Experimental results

| composition | transition pressure [GPa], measured |
|---|---|
| HgTe (C2221, orthorhombic C2221, to cinnabar structure) | 2.6 |
| CsNO3 (I, to II, 480.3 K) | 0.59 |
| ZnS (Fm-3m, NaCl type, to Cmcm-like distortion of NaCl, preliminary) | 69 |
| KHSO4 (between modifications II and III, 405.8 K) | 0.1961 |
| Li2IrO3 (C2/m, α, to dimerized triclinic P-1, approximate) | 3 |
| Sr (Im-3m, bcc (Sr-II), to tI4 beta-Sn type (Sr-III), 298 K) | 24.4 |
| S (to S-V, 300 K) | 150 |
| KBr (Fm-3m, NaCl type, to CsCl type (coordination 6 to 8)) | 1.75 |
| HgS (metallization) | 27 |
| KNO3 (between modifications III and IV, 297 K) | 0.2942 |
| Na (to oP8, 300 K) | 119 |
| SiO2 (P42/mnm, stishovite, to orthorhombic Pnnm structure; from intersection of linear fits to squared soft-mode frequency) | 51.6 |
| ZnSe | 13.7 |
| AlCoCrFeNi (Pm-3m, B2, onset on compression, to a highly distorted unresolved structure, 298 K) | 17.6 |
| NaClO3 (II, to phase III, 343 K) | 3.246 |
| KI (Fm-3m, NaCl type, to CsCl type) | 1.8 |
| MnO (distorted B1, approximate, to unidentified intermediate phase, on compression, 298 K) | 90 |
| Ho2O3 (Ia-3, cubic C-type, to monoclinic B-type, on compression) | 8.9 |
| Si (Fd-3m, diamond, to beta-tin, on pressure increase, 298 K) | 11 |
| Sr (to Sr-III, 300 K) | 26 |
| LaTe (Fm-3m, NaCl type, to CsCl type (coordination 6 to 8)) | 7 |
| Br2 (Cmce, orthorhombic Cmca, to body-centred orthorhombic monatomic phase, approximate, 298 K) | 80 |
| BaFe1.6Cr0.4As2 (I4/mmm, powder, ThCr2Si2 type, to isostructural collapsed tetragonal, from c/a kink, 298 K) | 14.8 |
| CaSi2O5 (triclinic, to monoclinic A2/a titanite structure, first-order, approximate, 298 K) | 0.2 |
| Pu (mP16-Pu, to oP4 structure, 298 K) | 37 |
| Nd (P63/mmc, hP4-La type, to cF4-Cu type, 298 K) | 5 |
| Gd (to Gd-VIII, 300 K) | 60.5 |
| HgS (cinnabar, to NaCl structure, on pressure increase, 298 K) | 20 |
| I (to bct, 300 K) | 43 |
| Na2S (Pnma, anticottunite, to Ni2In type) | 16 |
| Na (bcc, to fcc, 298 K) | 65 |
| Cd0.7Mn0.3Te (F-43m, powder, zincblende, to rocksalt (B1)) | 2.8 |